- Fe2SiO4 (fayalite): pressure derivative of the bulk modulus (experimental) 6
- Ir (Fm-3m, fcc, neon pressure medium, to 70 GPa, 300 K): pressure derivative of the bulk modulus (experimental) 4.7
- SrSe (6-coordinate): pressure derivative of the bulk modulus (experimental) 4.5
- (Mg0.91Fe0.09)2SiO4 (Fd-3m, ringwoodite, adiabatic modulus, 298 K): pressure derivative of the bulk modulus (experimental) 4.1
- Mg2SiO4 (wadsleyite, isothermal): pressure derivative of the bulk modulus (experimental) 4
- TiO2 (P42/mnm, rutile): pressure derivative of the bulk modulus (experimental) 6.84
- Mg2SiO4 (wadsleyite, isothermal): pressure derivative of the bulk modulus (experimental) 4.3
- B12As2 (rhombohedral (icosahedral), Vinet equation-of-state fit, up to 47 GPa, 298 K): pressure derivative of the bulk modulus (experimental) 6.4
- Co2SiO4 (Fd-3m, γ (spinel), isothermal, fitted together with K = 2.03 Mbar, uncertainty 4.6): pressure derivative of the bulk modulus (experimental) 5
- Sc (α): pressure derivative of the bulk modulus (experimental) 2
- GaN (Fm-3m, rock-salt, high-pressure phase, zero-pressure value): pressure derivative of the bulk modulus (experimental) 5.5
- LiI (isothermal): pressure derivative of the bulk modulus (experimental) 4.3
- RbCl (304 K): pressure derivative of the bulk modulus (experimental) 5.475
- Li2S: pressure derivative of the bulk modulus (experimental) 2.1
- Fe2SiO4 (spinel, isothermal): pressure derivative of the bulk modulus (experimental) 4.1
- AgCl (Fm-3m, rock salt, isothermal modulus, 300 K): pressure derivative of the bulk modulus (experimental) 6.79